Reported measurements

As measured, Nb (1173 K) is found to have a linear thermal expansion coefficient of 8.9 10⁻⁶/K.